Reported measurements

- Br (solid, to body-centred orthorhombic Immm): transition pressure (measured) 80 GPa
- NH4HSO4 (III, to IV, 454.2 K): transition pressure (measured) 0.54 GPa
- CuAlO2 (R-3m, delafossite, to unidentified high-pressure phase): transition pressure (measured) 34 GPa
- Ho2O3 (Ia-3, cubic C-type, to monoclinic B-type, 298 K): transition pressure (measured) 9.5 GPa
- LiInCr4O8 (F-43m, powder, cubic, ordered spinel, to tetragonal I-4m2, approximate onset, phases coexist, beyond hydrostatic limit, 298 K): transition pressure (measured) 14 GPa
- K (Im-3m, bcc, to fcc, 298 K): transition pressure (measured) 12 GPa
- InP (structural phase transition): transition pressure (measured) 10.4 GPa
- Si (simple hexagonal, to hexagonal close-packed, approximate): transition pressure (measured) 43 GPa
- CdSe (P63mc, wurtzite, to rock salt, bulk, approximate): transition pressure (measured) 3 GPa
- BaFe1.85Cr0.15As2 (I4/mmm, powder, ThCr2Si2 type, to isostructural collapsed tetragonal, from c/a kink, 298 K): transition pressure (measured) 19.8 GPa
- CaRuO3 (perovskite, to post-perovskite (CaIrO3-type), 1473 K): transition pressure (measured) 24 GPa
- SiO2 (coesite, to amorphous, irreversible, metastable amorphization): transition pressure (measured) 30 GPa
- Sm2O3 (Ia-3, C-type, to A-type hexagonal, on compression): transition pressure (measured) 4.2 GPa
- Se (trigonal Se-I, to Se-II): transition pressure (measured) 14 GPa
- CdS (ZnS type, to NaCl or NiAs type, coordination 4 to 6): transition pressure (measured) 2.6 GPa
- SiC (F-43m, 3C (zinc-blende, B3), to rocksalt (B1), laser-heated): transition pressure (measured) 74 GPa
- FeS (tetragonal, to hexagonal, onset on compression, 298 K): transition pressure (measured) 0.4 GPa
- MgH2 (Pbcn, γ, to orthorhombic δ phase, Pbc2_1; γ coexists with rutile α below): transition pressure (measured) 9 GPa
- Pb3(PO4)2 (monoclinic palmierite-type, to rhombohedral): transition pressure (measured) 1.8 GPa
- GaN (P63mc, wurtzite, to NaCl type, bulk material): transition pressure (measured) 40 GPa
- Gd (c (cubic close-packed), to hR24): transition pressure (measured) 33 GPa
- CaCO3 (CaCO3-II, to CaCO3-III, on compression, 298 K): transition pressure (measured) 2.3 GPa
- CuAlO2 (R-3m, delafossite, onset, to unresolved structure): transition pressure (measured) 34 GPa
- K (Im-3m, bcc, to fcc K(II)): transition pressure (measured) 11 GPa
- O2 (O2 VI (ε, monoclinic), to metallic O2 VIII (monoclinic), isostructural): transition pressure (measured) 96 GPa
- NaClO3 (IV, to phase III, 408 K): transition pressure (measured) 3.5206 GPa
- Lu (hR3 (Sm type), to hP4 (La type), 298 K): transition pressure (measured) 45 GPa
- Ba (P63/mmc, hP2, Mg type (hcp), to tI10.8 incommensurate host-guest structure, 298 K): transition pressure (measured) 12.6 GPa
- InSb (F-43m, zincblende, to orthorhombic Cmcm, slow loading, approximate, 298 K): transition pressure (measured) 2 GPa
- Xe (solid, to metallic state): transition pressure (measured) 132 GPa
- TlS (TlS III (distorted α-NaFeO2 type), to TlS IV, CsCl type, onset on compression, approximate): transition pressure (measured) 25 GPa
- Te (α (α-Se type, hP3), to β, β-Te type (mP4)): transition pressure (measured) 4 GPa